{"formula": "Ca10(PO4)6(OH)2 (hydroxyapatite, approximate, mineral or synthetic)", "source": "measured", "Poisson's ratio": 0.27}
{"formula": "Al2O3 (ceramic, about 95% dense (3800 kg/m3), 293 K)", "source": "measured", "Poisson's ratio": 0.24}
{"formula": "Si ((111) face, in-plane ratio of (111) plane, from elastic compliances)", "source": "measured", "Poisson's ratio": 0.262}
{"formula": "BaTiO3 (polycrystal, tetragonal, isotropic average from single-crystal data, 293 K)", "source": "measured", "Poisson's ratio": 0.332}
{"formula": "SiC (ceramic)", "source": "measured", "Poisson's ratio": 0.12}
{"formula": "Ti (473 K)", "source": "measured", "Poisson's ratio": 0.335}
{"formula": "SrO (Hill average of single-crystal elastic constants, 160 K)", "source": "measured", "Poisson's ratio": 0.208}
{"formula": "ZrC (face-centred cubic)", "source": "measured", "Poisson's ratio": 0.2}
{"formula": "Sn (isotropic)", "source": "measured", "Poisson's ratio": 0.357}
{"formula": "Al2O3 (ceramic, 298 K)", "source": "measured", "Poisson's ratio": 0.27}
{"formula": "PbMoO4", "source": "measured", "Poisson's ratio": 0.35}
{"formula": "NaCl (isotropic, derived from measured elastic moduli, 600 K)", "source": "measured", "Poisson's ratio": 0.265}
{"formula": "Al (polycrystal, 99.0% purity, annealed)", "source": "measured", "Poisson's ratio": 0.33}
{"formula": "Si (isotropic aggregate from single-crystal elastic data)", "source": "measured", "Poisson's ratio": 0.223}
{"formula": "Au (Fm-3m, fcc)", "source": "measured", "Poisson's ratio": 0.423}
{"formula": "Al68.7Pd21.7Mn9.6 (icosahedral quasicrystal, 298 K)", "source": "measured", "Poisson's ratio": 0.28}
{"formula": "LiKSO4 (from measured elastic constants, load along c, along c)", "source": "measured", "Poisson's ratio": 0.28}
{"formula": "NaCl (isotropic aggregate average, 750 K)", "source": "measured", "Poisson's ratio": 0.27}
{"formula": "Mn", "source": "measured", "Poisson's ratio": 0.24}
{"formula": "Si3N4 (ceramic, gas-pressure sintered, 95-99% dense)", "source": "measured", "Poisson's ratio": 0.25}
{"formula": "CaMgSi2O6 (diopside, isotropic Voigt-Reuss-Hill average from single-crystal elastic constants)", "source": "measured", "Poisson's ratio": 0.25}
{"formula": "Os (P63/mmc, hcp)", "source": "measured", "Poisson's ratio": 0.25}
{"formula": "V (bcc)", "source": "measured", "Poisson's ratio": 0.37}
{"formula": "AlN (ceramic, hot pressed, 2 um grains, 1% voids)", "source": "measured", "Poisson's ratio": 0.238}
{"formula": "TiO2 (P42/mnm, rutile, Hill average from single-crystal constants, 298 K)", "source": "measured", "Poisson's ratio": 0.278}
{"formula": "U", "source": "measured", "Poisson's ratio": 0.245}
{"formula": "Au (from Voigt-averaged single-crystal constants)", "source": "measured", "Poisson's ratio": 0.412}
{"formula": "Fe (cubic)", "source": "measured", "Poisson's ratio": 0.27}
{"formula": "Zr (polycrystal, commercial grade 702, 298 K)", "source": "measured", "Poisson's ratio": 0.35}
{"formula": "MnF2 (P42/mnm, rutile, Hill average from single-crystal elastic constants, 298 K)", "source": "measured", "Poisson's ratio": 0.343}
{"formula": "SiC (ceramic, sintered, 1673 K)", "source": "measured", "Poisson's ratio": 0.156}
{"formula": "Al2O3 (R-3c, sapphire, 300 K)", "source": "measured", "Poisson's ratio": 0.27}